| compound | Néel temperature [K], experimental |
|---|---|
| Au4(Mn0.2Cr0.8) (approximate) | 250 |
| HoMn0.6Cr0.4O3 (Pnma, orthorhombic GdFeO3 type, lower of two Néel temperatures (Mn/Cr and Ho moments order separately)) | 10 |
| Tb3Nd (R-3m, ferromagnetic at low temperatures) | 129 |
| CdCr2O4 | 9 |
| BaCu2Si2O7 | 9 |
| Mn | 94 |
| PrBa2Cu3O6 (tetragonal, Pr sublattice ordering) | 10 |
| MnS (α, approximate) | 150 |
| AuMn | 513 |
| LaMnO3 | 135 |
| La2CuO4 (carefully reduced, oxygen excess much below 0.01) | 315 |
| Nd2S3 (Pnma, α, Gd2S3 type, upper of two successive transitions) | 2.75 |